Experiments find that CaBr2(H2O)6 (298 K) has a formation enthalpy of -599 kcal/mol.

Experiment gives SnS (298 K) a formation enthalpy of -25.9 kcal/mol.